Laboratory data

Task: give the experimental result for Th2N3.
Answer: density 10.399 g/cm³

Task: give the experimental result for As (hexagonal, 293 K).
Answer: density 5.72 g/cm³

Task: give the experimental result for Pb5(PO4)3Cl (pyromorphite, from specific gravity).
Answer: density 7.04 g/cm³

Q: What density has been measured for ZrO2 (ceramic, cubic, sintered)?
A: 6.27 g/cm³.

Task: give the experimental result for Fe2C.
Answer: density 7.185 g/cm³

Q: What density has been measured for ZnO (wurtzite, 300 K)?
A: 5.7 g/cm³.

Task: give the experimental result for Ca5Si2O7(CO3)2 (P21/c, tilleyite, measured specific gravity).
Answer: density 2.84 g/cm³

Q: What density has been measured for Ca2.7Na0.3Al5.9Si18.2O48(H2O)16.3 (epistilbite, natural mineral, Kumoni)?
A: 2.25 g/cm³.

Q: What density has been measured for Co3(PO4)2(H2O)8 (powder, 298 K)?
A: 2.77 g/cm³.

Task: give the experimental result for ThTe2O6 (cubic, X-ray density).
Answer: density 5.95 g/cm³

Q: What density has been measured for MgSiO3 (protoenstatite)?
A: 3.101 g/cm³.

Q: What density has been measured for Ni0.792Fe0.208 (80 wt% Ni)?
A: 8.6 g/cm³.

Q: What density has been measured for MnSiO3 (P-1, rhodonite)?
A: 3.72 g/cm³.

Q: What density has been measured for MnO2 (P42/mnm, pyrolusite, specific gravity of mineral)?
A: 5 g/cm³.

Q: What density has been measured for MgSiO3 (ilmenite)?
A: 3.81 g/cm³.

Q: What density has been measured for Zn (distorted hcp)?
A: 7.13 g/cm³.